Measured properties

formula	saturation moment per atom (lab-measured) [μB]
Fe (bcc, 0 K)	2.2
NdNi4B	0.35
Tm (P63/mmc, hcp)	7.14
CrO2 (P42/mnm, rutile, 77 K)	0.67
Tb0.37Y2.63Fe5O12 (garnet, easy axis, extrapolated to zero internal field, along [001], 4.2 K)	0.122
Cu2MnAl (L21, spontaneous magnetisation at 4.2 or 5 K)	1.03
Er0.4Pr1.6Co13Mn4 (R-3m, Th2Zn17 type, 4.2 K)	1.242
La0.968Mn0.968O3 (extrapolated to zero field, 5 K)	0.618
Fe0.875Os0.125	0.69
CrTe (0 K)	1.25
Ho2Co7B3 (at 8 T, 4.2 K)	1.12
Gd3Al2 (polycrystal)	4.29
Ni0.961W0.039	0.34
Na2NiCoF7 (weberite, 4.2 K)	0.082
GdCo2B2 (at 7 T, 4.2 K)	1.43
Fe2F5(H2O)2	0.0923